Measured properties

[lab-measured] Nb0.05Ti0.95 (polycrystal, for Nb, 1123 to 1573 K): activation energy of diffusion = 30 kcal/mol
[lab-measured] Tl (P63/mmc, hcp, for Au, along a, 393 to 499 K): activation energy of diffusion = 5.2 kcal/mol
[lab-measured] Ti (Im-3m, β (bcc), low-temperature range of non-Arrhenius data, for Co, 1173 to 1523 K): activation energy of diffusion = 31 kcal/mol
[lab-measured] Cu2O (for In, 1073 to 1323 K): activation energy of diffusion = 34 kcal/mol
[lab-measured] Co0.7Ni0.3 (polycrystal, paramagnetic region, for Ni, 1323 to 1523 K): activation energy of diffusion = 65 kcal/mol
[lab-measured] Au0.51Zn0.49 (β′ (ordered), for Zn, 701 to 923 K): activation energy of diffusion = 35 kcal/mol
[lab-measured] Cu0.533Zn0.467 (polycrystal, β, ordered, local fit to curved Arrhenius plot near 300 C, for Cu, 573 K): activation energy of diffusion = 31 kcal/mol
[lab-measured] Co0.806Ni0.194 (polycrystal, contains 0.1-0.2% Mg, for Ni, 1433 to 1683 K): activation energy of diffusion = 68 kcal/mol
[lab-measured] Li (polycrystal, for Sb, 414 to 449 K): activation energy of diffusion = 42 kcal/mol
[lab-measured] Cr0.615Fe0.385 (for Fe, 1323 to 1423 K): activation energy of diffusion = 80 kcal/mol
[lab-measured] Pb0.8Tl0.2 (for Pb, 480 to 596 K): activation energy of diffusion = 25 kcal/mol
[lab-measured] Ag (for Ni, 1021 to 1224 K): activation energy of diffusion = 55 kcal/mol
[lab-measured] PbSe (doped 0.5 mol% Ag2Se, for Pb): activation energy of diffusion = 12 kcal/mol
[lab-measured] Cr0.2Ni0.8 (polycrystal, for Cr, 1373 to 1543 K): activation energy of diffusion = 68 kcal/mol
[lab-measured] Fe (α and δ, single fit to α and δ regions, for Fe): activation energy of diffusion = 56 kcal/mol
[lab-measured] Zr (polycrystal, β, for Mo, 1628 to 1833 K): activation energy of diffusion = 58 kcal/mol
[lab-measured] Nb (self-diffusion, for Nb): activation energy of diffusion = 96 kcal/mol
[lab-measured] Ni0.8097Mn0.18Mo0.0103 (for Mn): activation energy of diffusion = 73 kcal/mol
[lab-measured] Fe (Im-3m, α, ferromagnetic range, for Fe, 956 to 999 K): activation energy of diffusion = 61 kcal/mol
[lab-measured] Pu (polycrystal, ε, for Co, 757 to 894 K): activation energy of diffusion = 9.9 kcal/mol
[lab-measured] Ni (for H, 703 to 1123 K): activation energy of diffusion = 10 kcal/mol
[lab-measured] Zr0.85Ca0.15O1.85 (fluorite, for O): activation energy of diffusion = 29 kcal/mol
[lab-measured] Nb0.66Ti0.34 (for Nb, 1763 to 2233 K): activation energy of diffusion = 73 kcal/mol
[lab-measured] Pt (fcc, 13.9 at% Cu, for Cu, 1314 to 1674 K): activation energy of diffusion = 56 kcal/mol